Reported measurements

[experimental] ZnFe2O4 (Fd-3m, spinel, optical): smallest direct gap = 2.3 eV
[experimental] Al0.52In0.48P (approximate, lattice matched to GaAs): smallest direct gap = 2.6 eV
[experimental] As2Se3 (optical absorption, 300 K): smallest direct gap = 2.0 eV
[experimental] BeTe (F-43m, zinc blende, optical reflection, 300 K): smallest direct gap = 4.1 eV
[experimental] Fe2O3 (corundum, photoelectrochemical spectral response): smallest direct gap = 2.58 eV
[experimental] FeSi2 (film, β, direct, extrapolated to 0 K, optical absorption, 0 K): smallest direct gap = 0.92 eV
[experimental] GaP (F-43m, zincblende, 77 K): smallest direct gap = 2.88 eV